Reported measurements

composition	unit cell (measured)
Li2Ga3NO4 (hexagonal)	a = 3.167 Å, c = 5.085 Å
Pu (Im-3m, ε (bcc), high-temperature phase, above 483 C)	a = 3.634 Å
LiAlSi (F-43m, MgAgAs type)	a = 5.922 Å
Nd0.6Sr0.4Co0.8Fe0.2O3 (powder, orthorhombic GdFeO3-type perovskite, oxygen content 3-delta)	a = 5.378 Å, b = 5.426 Å, c = 7.609 Å